As measured, B2LaRh3 (CaCu5 type) is found to have a superconducting temperature of 2.82 K. As measured, V3(Ga0.974Pb0.026) (Pm-3n, Cr3Si type) is found to have a superconducting temperature of 13.2 K. (Cu0.5C0.5)Ba2Ca3Cu4O11 ((Cu,C)-1234, oxygen excess of unstated delta) was studied experimentally, and its superconducting temperature equals 117 K. As measured, Bi2Sr2CaCu2O8 (Bi-2212) is found to have a superconducting temperature of 87 K. As measured, Ir0.70Y0.30 (Fd-3m, C15) is found to have a superconducting temperature of 2.16 K. PbGd0.2Mo6S8 was studied experimentally, and its superconducting temperature equals 14.8 K. Al5Nb24Ti40V5Zr26 (Im-3m, bcc) was studied experimentally, and its superconducting temperature equals 5.5 K. Pb (cubic, zero magnetic field) was studied experimentally, and its superconducting temperature equals 7.22 K. C8RbHg0.7 (stage 2; Hg content approximate) was studied experimentally, and its superconducting temperature equals 1.41 K. As measured, Ti0.955Mo0.045 (α^m martensite, deformed as-cast alloy, partly transformed to martensite, threshold of specific heat jump) is found to have a superconducting temperature of 3.1 K. As measured, Cu50Zr50 (amorphous, metallic glass) is found to have a superconducting temperature of 0.92 K. Bi2Sr2Ca2Cu3O10 (Bi2223, optimally doped) was studied experimentally, and its superconducting temperature equals 110 K. Ga0.32Nb0.68 (highest measured value) was studied experimentally, and its superconducting temperature equals 20.2 K. As measured, UPt3 (upper of two superconducting transitions) is found to have a superconducting temperature of 0.55 K. Tl2Ba2CuO6 (nominal composition) was studied experimentally, and its superconducting temperature equals 90 K. La1.68Nd0.2Sr0.12CuO4 was studied experimentally, and its superconducting temperature equals 13 K. SmBa2Cu3O7 (oxygen content 6+delta) was studied experimentally, and its superconducting temperature equals 94 K. Ga (film, deposited on cold substrate) was studied experimentally, and its superconducting temperature equals 8.4 K. YBa2Cu3O7 (film, c-axis CVD film on MgO, offset of transition) was studied experimentally, and its superconducting temperature equals 83 K. As measured, BaPb0.75Sb0.25O3 (ceramic, tetragonal perovskite) is found to have a superconducting temperature of 3.5 K. As measured, Hg (solid, mean isotopic mass 203.4) is found to have a superconducting temperature of 4.146 K. IrTe3 was studied experimentally, and its superconducting temperature equals 1.18 K. As measured, BaBi0.25Tl0.25Pb0.5O3 (perovskite) is found to have a superconducting temperature of 8 K. V3Ga (Pm-3n, A15) was studied experimentally, and its superconducting temperature equals 15.2 K.